## Mg0.06Hf0.06Al0.88N (film, magnitude only, effective thin-film value, at 1 kHz)
Lab-measured results
piezoelectric coefficient e31: 1.4 C/m²

## KNbO3
Lab-measured results
piezoelectric coefficient e31: 2.46 C/m²

## Pb(Mg0.2333Nb0.4667Ti0.3)O3 (pseudo-tetragonal (4mm), poled along [001])
Lab-measured results
piezoelectric coefficient e31: -2.4 C/m²

## ZnO (hexagonal)
Lab-measured results
piezoelectric coefficient e31: -0.573 C/m²

## Sr0.5Ba0.5Nb2O6
Lab-measured results
piezoelectric coefficient e31: -0.78 C/m²

## ZnS (hexagonal 6mm)
Lab-measured results
piezoelectric coefficient e31: -0.014 C/m²

## (Pb0.94Sr0.06)(Ti0.47Zr0.53)O3 (ceramic, poled ceramic)
Lab-measured results
piezoelectric coefficient e31: -5.2 C/m²

## CdS (298 K)
Lab-measured results
piezoelectric coefficient e31: -0.244 C/m²

## Pb0.988(Ti0.48Zr0.52)0.976Nb0.024O3 (ceramic, poled)
Lab-measured results
piezoelectric coefficient e31: -5.4 C/m²

## BaTiO3 (transversely isotropic constant set, poling along 3)
Lab-measured results
piezoelectric coefficient e31: -4.4 C/m²

## Pb(Zr0.54Ti0.46)O3 (ceramic, poled, derived from measured d and compliances, 298 K)
Lab-measured results
piezoelectric coefficient e31: -1.86 C/m²

## Pb(Zr0.53Ti0.47)O3 (film, effective thin-film coefficient e31,f)
Lab-measured results
piezoelectric coefficient e31: -14 C/m²